{"formula": "CdTe (F-43m, zinc blende, 298 K)", "source": "experimental", "elastic constant C11 [GPa]": 53.8}
{"formula": "CdSe (constant electric field, 298 K)", "source": "experimental", "elastic constant C11 [GPa]": 74.1}
{"formula": "TiO2 (rutile)", "source": "experimental", "elastic constant C11 [GPa]": 267.4}
{"formula": "Th (Fm-3m, α, fcc, adiabatic, 300 K)", "source": "experimental", "elastic constant C11 [GPa]": 75.3}
{"formula": "NaF (villiaumite, 298 K)", "source": "experimental", "elastic constant C11 [GPa]": 97.1}
{"formula": "KH2AsO4 (KDP type)", "source": "experimental", "elastic constant C11 [GPa]": 64.82}
{"formula": "Mn2SiO4 (olivine, 298 K)", "source": "experimental", "elastic constant C11 [GPa]": 258.4}
{"formula": "CoSO4(H2O)7 (monoclinic, unique axis along z)", "source": "experimental", "elastic constant C11 [GPa]": 33.5}
{"formula": "Zn (hexagonal, 298 K)", "source": "experimental", "elastic constant C11 [GPa]": 159}
{"formula": "NaCl", "source": "experimental", "elastic constant C11 [GPa]": 50}
{"formula": "Co (P63/mmc, hcp, 73 K)", "source": "experimental", "elastic constant C11 [GPa]": 318.6}
{"formula": "AlN (P63mc, wurtzite)", "source": "experimental", "elastic constant C11 [GPa]": 411}
{"formula": "C (Fd-3m, diamond, 298 K)", "source": "experimental", "elastic constant C11 [GPa]": 1079}
{"formula": "AlN (film, sputtered c-axis-oriented polycrystalline film)", "source": "experimental", "elastic constant C11 [GPa]": 360}
{"formula": "Ta (cubic, adiabatic, 298 K)", "source": "experimental", "elastic constant C11 [GPa]": 261}
{"formula": "Ge (Fd-3m, diamond)", "source": "experimental", "elastic constant C11 [GPa]": 130}
{"formula": "TeO2 (paratellurite, 298 K)", "source": "experimental", "elastic constant C11 [GPa]": 53.2}
{"formula": "Ca6Al2(SO4)3(OH)12(H2O)26 (ettringite)", "source": "experimental", "elastic constant C11 [GPa]": 35.1}
{"formula": "Na (300 K)", "source": "experimental", "elastic constant C11 [GPa]": 7.41}
{"formula": "Dy (hexagonal, 4.2 K)", "source": "experimental", "elastic constant C11 [GPa]": 77.5}
{"formula": "Eu8Ga16Ge30 (clathrate type-I, approximate value, 300 K)", "source": "experimental", "elastic constant C11 [GPa]": 99}
{"formula": "W (298 K)", "source": "experimental", "elastic constant C11 [GPa]": 500}
{"formula": "HgSe (300 K)", "source": "experimental", "elastic constant C11 [GPa]": 61}
{"formula": "CaO (900 K)", "source": "experimental", "elastic constant C11 [GPa]": 192}